Laboratory data

composition, source, optical gap [eV]
"TlS (R-3m, TlS II, α-NaFeO2 type, high-pressure phase retained at ambient pressure, uncertainty 0.1 eV, optical absorption, 298 K)", measured, 1.0
"AgI (approximate one-photon absorption edge, 1.6 K)", measured, 3.0
"GeTe2 (film, annealed at 120 °C, partly crystallised, Tauc plot)", measured, 0.8
"Lu2SiO5 (C2/c, monoclinic C2/c, Ce-doped, (001) plate, linear extrapolation of absorption edge, optical transmission, 298 K)", measured, 6.2
"As2SSe2 (amorphous, photon energy where absorption coefficient is about 8 cm-1, optical transmission, 298 K)", measured, 1.6
"Ta2O5 (amorphous, film, ion-beam sputtered, after hot isostatic pressing, spectrophotometry)", measured, 4.1
Ga2O3, measured, 4.8
Si (table mostly from optical gaps), measured, 1.1
"Ca12Al14O33 (C12A7 cage structure, approximate value)", measured, 5.0
"SnO2 (P42/mnm, film, 4.6e+20 carriers per cm³, rutile, doped, Moss-Burstein shifted)", measured, 4.6
"Sb2S3 (bulk sample, (αhν)^1/2 extrapolation)", measured, 1.7
"Cs5P5Se12 (P-4, approximate absorption edge)", measured, 2.2
"Cu3AsS4 (photoconductivity, 300 K)", measured, 1.2
"MoSe2 (monolayer, exfoliated monolayer, photoluminescence peak, photoluminescence)", measured, 1.6
"RbH3(SeO3)2 (optical absorption edge, 293 K)", measured, 4.8
"Bi4Ti2.95V0.05O12 (Aea2, powder, Aurivillius, VO2 impurity present, nominal composition, diffuse reflectance, 298 K)", measured, 3.0
"BiOBr (powder, hierarchical microspheres assembled from nanoplates)", measured, 2.6
"Mg3Bi2 (amorphous, film, as deposited, unannealed, optical absorption, 85 K)", measured, 0.3
"In2O3 (film, direct allowed, 74.3 nm thick, O2 pressure 9E-5 mbar, annealed at 300 C, Tauc plot)", measured, 3.6
"GeTe (amorphous, photon energy where absorption coefficient is 100 cm-1, optical absorption, 300 K)", measured, 0.5
"Ga2O3 (β, along [010])", measured, 4.8
"BN (film, absorption edge, CVD from boron halide at 600-1100 C, optical absorption)", measured, 5.8
"ZnO (P63mc, film, wurtzite, doped with 0.86 at.% V, sputtered at 150 C, transmittance and reflectance)", measured, 3.4
As2S3 (amorphous), measured, 2.2